Sb2O5 (298 K) by measurement -> heat capacity 117.61 J/(mol K)
SiO2 (α-tridymite, 298 K) by measurement -> heat capacity 44.63 J/(mol K)
Be (P63/mmc, hcp) by measurement -> heat capacity 18.49 J/(mol K)
NaCN (298 K) by measurement -> heat capacity 68.626 J/(mol K)
Sb (rhombohedral) by measurement -> heat capacity 25.4 J/(mol K)
Ba(ClO3)2(H2O) by measurement -> heat capacity 212 J/(mol K)
GaN (P63mc, wurtzite, 300 K) by measurement -> heat capacity 38 J/(mol K)
TaSi2 (298.15 K) by measurement -> heat capacity 65.34 J/(mol K)
AlN (ceramic, commercial sintered grade) by measurement -> heat capacity 27.4 J/(mol K)
Pt (nominal value of certified reference material, 293 K) by measurement -> heat capacity 26 J/(mol K)
Ti (P63/mmc, hcp) by measurement -> heat capacity 25.2 J/(mol K)
Ta (298 K) by measurement -> heat capacity 25.29 J/(mol K)
KF(H2O)4 by measurement -> heat capacity 239 J/(mol K)
NH4ClO4 (Pnma, orthorhombic, H0_2, 298 K) by measurement -> heat capacity 128.1 J/(mol K)
Rb2U4O11 (extrapolated from fit to higher-temperature enthalpy increments, 298.15 K) by measurement -> heat capacity 365.6 J/(mol K)
Y (298 K) by measurement -> heat capacity 26.56 J/(mol K)